Measured properties

formula	formation enthalpy (measured) [kcal/mol]
Al2O3 (α, 298 K)	-399
NH4BO3(H2O) (298 K)	-271
K2Si4O9 (crystalline, from the elements, 298 K)	-1040
CaCl2 (291 K)	-191
Ag2MoO4 (298 K)	-207
Al2Si4O10(OH)2 (pyrophyllite)	-1350
BaZrO3 (298 K)	-423
Bi2O3 (bismite)	-137
BiOCl (bismoclite)	-88
NaHS (II)	-56
Ba(H2PO4)2	-750
CuI	-16